Values from experiment

Researchers measured Bi2ZnB2O7 (orthorhombic, 298 K) and found that its piezoelectric coefficient d32 is -6.4 pC/N. When NaNO2 is measured, the piezoelectric coefficient d32 is -2.8 pC/N. Researchers measured LiGaO2 (orthorhombic, point group mm2) and found that its piezoelectric coefficient d32 is -4.7 pC/N. When LiGaO2 (orthorhombic 2mm) is measured, the piezoelectric coefficient d32 is -4 pC/N. Researchers measured BaTiO3 (tetragonal, 298 K) and found that its piezoelectric coefficient d32 is -34.7 pC/N.